Reported measurements

Al (673 K) by measurement -> thermal conductivity 227.6 W/(m K)